## Cu ((100) face, in-plane modulus, from elastic compliances, along [100])
Experimental results
Young's modulus: 66.6 GPa

## BeO (298 K)
Experimental results
Young's modulus: 397.7 GPa

## Y (hexagonal, 298 K)
Experimental results
Young's modulus: 65.1 GPa

## Au (wire metallurgy)
Experimental results
Young's modulus: 78 GPa

## C (amorphous, film, diamond-like carbon, filtered arc, 85% sp3)
Experimental results
Young's modulus: 400 GPa

## Al18B4O33 (whisker)
Experimental results
Young's modulus: 392 GPa

## Si (along [100], 300 K)
Experimental results
Young's modulus: 131 GPa

## Ni0.51Ti0.49 (polycrystal, austenite, uniaxial loading, strain up to 0.001, 322.5 K)
Experimental results
Young's modulus: 68.3 GPa

## Al (wire or rolled, 298 K)
Experimental results
Young's modulus: 68.9 GPa

## ZrSiO4 (zircon, 298 K)
Experimental results
Young's modulus: 195 GPa

## Ta2O5 (film, dual ion beam sputtered, after annealing)
Experimental results
Young's modulus: 144 GPa

## Mo (commercially pure, 298 K)
Experimental results
Young's modulus: 320 GPa

## SiC (1473 K)
Experimental results
Young's modulus: 355 GPa

## SiO2 (amorphous, fused quartz, 293 K)
Experimental results
Young's modulus: 73.1 GPa

## Al2O3
Experimental results
Young's modulus: 387 GPa

## TiC (ceramic, hot-pressed)
Experimental results
Young's modulus: 392.27 GPa